## MgAl2O4 (median index)
Experimental results
refractive index: 1.7